Reported measurements

Bi2Sr2CuO6 (oxygen content 6+y) by measurement -> superconducting temperature 10 K
V3Si (A15) by measurement -> superconducting temperature 16.8 K
TaS2 (powder, 2H) by measurement -> superconducting temperature 0.8 K
OsW (tetragonal) by measurement -> superconducting temperature 4.4 K
HgBa2CaCu2O6 (with unspecified excess oxygen) by measurement -> superconducting temperature 120 K
Ba8Si46 (approximate, synthesised at high pressure) by measurement -> superconducting temperature 8 K
Ti0.5Nb0.3V0.2 by measurement -> superconducting temperature 8.3 K
Bi2Sr2Ca2Cu3O10 by measurement -> superconducting temperature 108 K
Bi2Sr2Ca2Cu3O10 (film, 2223, zero-resistance temperature, thin film) by measurement -> superconducting temperature 104 K
Tl (natural isotopic composition) by measurement -> superconducting temperature 2.392 K
Zn (film, heavily disordered, vapor quenched onto substrate below 6 K) by measurement -> superconducting temperature 1.51 K
(Nb0.2Mo0.3W0.3Re0.1Ru0.1)5Si3 (I4/mcm, W5Si3 type) by measurement -> superconducting temperature 3.2 K
Ta3Nb3Hf2Zr2Ti2 (Im-3m, bcc) by measurement -> superconducting temperature 6.5 K
YBa2Cu3O7 (1-2-3) by measurement -> superconducting temperature 91 K
CeCoIn5 by measurement -> superconducting temperature 2.3 K
KC4 (graphite intercalation compound, made by high-pressure melting) by measurement -> superconducting temperature 5.5 K
Sr0.08WO3 (hexagonal) by measurement -> superconducting temperature 2.4 K
Nb0.6Ru0.4 (Nb-base solid solution, possibly ordered) by measurement -> superconducting temperature 1.2 K
Tl0.5Pb0.5Sr2Ca2Cu3O9 (Tl-1223) by measurement -> superconducting temperature 115 K
Dy1.2Mo6Se8 (Chevrel phase, upper end of transition width, zero pressure) by measurement -> superconducting temperature 5.77 K
NbTi (bcc) by measurement -> superconducting temperature 10 K
ErBaSrCu3O7 by measurement -> superconducting temperature 82 K
Al (fcc) by measurement -> superconducting temperature 1.174 K
Sn (film, condensed thin film) by measurement -> superconducting temperature 3.6 K
Zr2Fe by measurement -> superconducting temperature 0.17 K
Ru23Rh6Mo19Zr10 (I-43m, α-Mn type) by measurement -> superconducting temperature 4.58 K
Mo2C (α (orthorhombic), CVD-grown two-dimensional crystal, highest value among samples) by measurement -> superconducting temperature 3.5 K
Y0.5Pr0.5Ba2Cu3O7 (ceramic, zero resistance, oxygen content 7-delta with delta at most 0.1, 16O) by measurement -> superconducting temperature 30.6 K
URu2Si2 (tetragonal) by measurement -> superconducting temperature 0.8 K
YBa2Cu3O7 (film, 4.3 um PLD film, SrTiO3 buffer grown at 700 C) by measurement -> superconducting temperature 89 K
NbN (stoichiometric) by measurement -> superconducting temperature 17 K
Tc0.9981Cr0.0019 (hcp) by measurement -> superconducting temperature 7.72 K